Reported measurements

composition, source, superconducting temperature [K]
"Sm1.2Mo6Se8 (R-3, Chevrel)", measured, 6.8
"Ti0.5Nb0.3Ta0.2 (bcc, quenched alloy, approximate value)", measured, 9.1
Tl, measured, 2.36
YBa2Cu3O6.52, measured, 59
"SrTiO3 (doped, n about 1e20)", measured, 0.47
"Ti0.78Nb0.20Sn0.02 (polycrystal, wire cold-worked from as-cast alloy)", measured, 6.6
"HoNi2B2C (I4/mmm, LuNi2B2C type)", measured, 8.5
"SmBa2Cu3O6.9 (approximate, nominal value for the series, oxygen content about 6.9)", measured, 92